[lab-measured] CdS0.015Se0.985 (upper of two modes, polarization not determined): zone-centre LO phonon = 269 cm⁻¹
[lab-measured] CdTe (n-type, 12 K): zone-centre LO phonon = 171 cm⁻¹
[lab-measured] In0.2Ga0.8As (F-43m, film, zincblende, GaAs-type mode, 298 K): zone-centre LO phonon = 292 cm⁻¹
[lab-measured] MgO (derived from assignment of two-phonon Raman spectrum): zone-centre LO phonon = 740 cm⁻¹
[lab-measured] CdS (bulk, 1LO mode): zone-centre LO phonon = 305 cm⁻¹
[lab-measured] CsCl: zone-centre LO phonon = 164 cm⁻¹
[lab-measured] ZnO (P63mc, wurtzite, E1): zone-centre LO phonon = 583 cm⁻¹
[lab-measured] GaAs (F-43m, zincblende, zero-pressure value of fit to pressure data): zone-centre LO phonon = 292 cm⁻¹